Reported measurements

composition & method & thermal conductivity [W/(m K)] \\
\hline
Be (P63/mmc, polycrystal, hcp α, 99.9% pure, 300 K) & experiment & 215 \\
Bi (298 K) & experiment & 8.5 \\